Values from experiment

## TbAl2
Experimental results
Curie temperature: 100 K

## Gd5Si2Ge2 (M, extrapolated from paramagnetic susceptibility; M phase transforms before ordering)
Experimental results
Curie temperature: 251 K

## Ca2FeMoO6 (double perovskite)
Experimental results
Curie temperature: 345 K

## Gd5Si2Ge2 (approximate)
Experimental results
Curie temperature: 278 K

## CoCr2O4 (spinel)
Experimental results
Curie temperature: 93 K

## Mg0.71Fe2.21O4 (spinel, ionic distribution with lower magnetisation)
Experimental results
Curie temperature: 701 K

## Li0.5Fe0.5Rh2O4
Experimental results
Curie temperature: 130 K

## TbMn0.2Fe0.8O2.8F0.2
Experimental results
Curie temperature: 565 K

## Bi2NiMnO6 (film, epitaxial film, possibly strain-affected)
Experimental results
Curie temperature: 140 K

## La0.7Pb0.3MnO3
Experimental results
Curie temperature: 361 K

## SmFe4As12 (Im-3, filled skutterudite)
Experimental results
Curie temperature: 39 K

## Co (β (fcc))
Experimental results
Curie temperature: 1390 K

## Dy0.7Er0.3Al2
Experimental results
Curie temperature: 45 K

## Ba1.42Sr0.58FeMoO6
Experimental results
Curie temperature: 372 K

## MnFe2O4 (Fd-3m, spinel)
Experimental results
Curie temperature: 565 K

## ErPt2
Experimental results
Curie temperature: 4.2 K

## HoN (approximate value)
Experimental results
Curie temperature: 20 K

## Ca2CrReO6 (P21/c)
Experimental results
Curie temperature: 360 K

## LuFe3
Experimental results
Curie temperature: 529 K

## SeCuO3 (perovskite)
Experimental results
Curie temperature: 29 K

## CdCr2S4 (Fd-3m, spinel)
Experimental results
Curie temperature: 84 K

## YCo12B6 (R-3m, SrNi12B6 type)
Experimental results
Curie temperature: 156 K

## YFeO3 (weak ferromagnet (canted antiferromagnet))
Experimental results
Curie temperature: 643 K

## NiFe2O4 (Fd-3m, spinel)
Experimental results
Curie temperature: 863 K

## Ge0.96Mn0.04Te (polycrystal, 1.2e+21 carriers per cm³, rhombohedrally distorted NaCl)
Experimental results
Curie temperature: 11 K

## Er (ferromagnetic to antiferromagnetic transition)
Experimental results
Curie temperature: 20 K

## Fe3N (P6322, ε)
Experimental results
Curie temperature: 575 K

## Cu2MnIn
Experimental results
Curie temperature: 506 K

## CoFe2O4 (Fd-3m, powder, spinel, quenched from 1200 °C)
Experimental results
Curie temperature: 792 K

## Ba2CuF6
Experimental results
Curie temperature: 8 K

## Ni45Co5Mn25Ga25 (austenite)
Experimental results
Curie temperature: 444 K

## Mn5Ga8 (bulk, approximate)
Experimental results
Curie temperature: 210 K